Values from experiment

| composition | unit cell, experimental |
|---|---|
| Sm2O2Se (P-3m1, hexagonal La2O3 type) | a = 3.92 Å, c = 6.91 Å |
| Cu3SbSe4 (sphalerite type) | a = 5.6 Å |
| Sn2P2Se6 | a = 6.82 Å, b = 7.73 Å, c = 9.64 Å |
| CaHAsO4(H2O) (orthorhombic) | a = 6.93 Å, b = 16.15 Å, c = 7.94 Å |
| YBa2Cu3O7 (orthorhombic, 10 K) | a = 3.82 Å, b = 3.88 Å, c = 11.64 Å |
| TaC0.984 (γ, 1267 K) | a = 4.48 Å |
| Ti3AlC (Pm-3m, perovskite) | a = 4.16 Å |
| KHg11 (Pm-3m, BaHg11 type) | a = 9.63 Å |
| Cu2CsCl3 (orthorhombic) | a = 9.49 Å, b = 11.88 Å, c = 5.61 Å |
| K3GaF6 (Fm-3m, cubic cryolite type) | a = 8.53 Å |
| Co2MnSi (Fm-3m, film, L21, sputtered (001) film on GaAs(001), composition within 1.5 at.% of stoichiometric) | a = 5.63 Å |
| La0.7Sr1.3LiH1.7O2 (I4/mmm, powder, K2NiF4 type, nominal composition, anion-deficient) | a = 3.66 Å, c = 13.31 Å |
| Hg1.24TiS2 (monoclinic, incommensurate (3+1)-dimensional layered, TiS2 sublattice) | b = 3.41 Å |
| Ni3(AsO4)2 (monoclinic) | a = 10.17 Å, b = 9.55 Å, c = 5.77 Å |
| Rb2GeF6 | a = 5.94 Å, c = 9.63 Å |
| P (black phosphorus (oC8)) | a = 3.31 Å, b = 10.48 Å, c = 4.38 Å |
| Hg2Br2 (I4/mmm) | a = 4.67 Å, c = 11.14 Å |
| Cu2ZnSnSe4 (I-42m, stannite) | a = 5.68 Å, c = 11.35 Å |
| La3InS6 (La3InS6 type) | b = 13.95 Å |
| Na2ZnGe2S6 (monoclinic) | c = 11.45 Å |
| Nb (Im-3m, bcc (A2)) | a = 3.29 Å |
| Cd2GaSe3I (hexagonal) | a = 4.17 Å, c = 6.81 Å |
| CeSI (α) | a = 7.33 Å, b = 7.05 Å, c = 14.35 Å |
| BeB6 (tetragonal) | a = 10.16 Å, c = 14.28 Å |
| Cd10(VO4)6Cl2 (apatite) | c = 6.55 Å |
| NH4Tb(SO4)2(H2O)4 | a = 6.52 Å, b = 18.83 Å, c = 8.68 Å |
| WO2 (monoclinic) | a = 5.56 Å, b = 4.9 Å, c = 5.66 Å |
| LiVO2 (R-3m, 298 K) | a = 2.83 Å, c = 14.87 Å |
| AgGaGe2Se6 (orthorhombic) | c = 7.14 Å |
| NaBH4 (Fm-3m, cubic, 298 K) | a = 6.15 Å |
| CaTiO3 (perovskite) | a = 5.45 Å, b = 7.65 Å, c = 5.39 Å |
| Er2Sn2O7 (Fd-3m, pyrochlore) | a = 10.35 Å |